Laboratory data

compound, source, melting point [°C]
"Fe2SiO4 (fayalite, congruent)", experimental, 1200
H2Te, experimental, -51
Al2S3 (wurtzite), experimental, 1130
"S6(NH)2 (1,4 isomer)", experimental, 133
B2H7N, experimental, -66
Ag7SnS5Br (cubic), experimental, 825
Tl8GeTe5, experimental, 480
FeBr2 (CdI2 type), experimental, 684
Nb2O5 (in air), experimental, 1490
TlF (orthorhombic), experimental, 322
NF3 (solid), experimental, -210
Ce3Ga2 (incongruent), experimental, 850
P, experimental, 44
PI3, experimental, 60
Na3PO4(H2O)10, experimental, 100
LiBr, experimental, 544
K2Si4O9, experimental, 770
TeF6 (under pressure), experimental, -38
"Y3Al5O12 (garnet, Nd-doped laser crystal)", experimental, 1950
Rb2S5, experimental, 231
"W2B5 (melting or dissociation, not distinguished)", experimental, 2300
In12Sn5S23 (incongruent), experimental, 856
BaAl2O4, experimental, 1830
TaI5, experimental, 497